Laboratory data

## Na2S2O6(H2O)2 (at 589 nm, greatest principal value)
Lab-measured results
refractive index: 1.519